[lab-measured] Fe (about 0.5% impurities, 0.07% C): Young's modulus = 206 GPa
[lab-measured] AlN (ceramic): Young's modulus = 310 GPa
[lab-measured] Al2O3 (ceramic, approximately 5% porosity): Young's modulus = 365 GPa
[lab-measured] NaCl (rocksalt, 298 K): Young's modulus = 37 GPa
[lab-measured] ZrN (fcc): Young's modulus = 510 GPa
[lab-measured] Ti3SiC2 (P63/mmc): Young's modulus = 322 GPa
[lab-measured] Au (film, electroplated, 50 nm peak indentation depth): Young's modulus = 72 GPa
[lab-measured] CO2 (solid, 80 K): Young's modulus = 13 GPa
[lab-measured] Al (from cubic elastic compliance, 1/s11, along [100]): Young's modulus = 62 GPa
[lab-measured] Ni (film, electrodeposited, as-deposited, near-surface value): Young's modulus = 230 GPa
[lab-measured] Zr: Young's modulus = 94 GPa
[lab-measured] SiC (ceramic, cubic, polycrystal average computed from measured single-crystal data, 293 K): Young's modulus = 402 GPa
[lab-measured] Pt: Young's modulus = 170 GPa
[lab-measured] SiC (film): Young's modulus = 395 GPa
[lab-measured] Al2O3 (possibly elevated): Young's modulus = 353 GPa
[lab-measured] Ti2AlC0.5N0.5 (211 MAX phase): Young's modulus = 290 GPa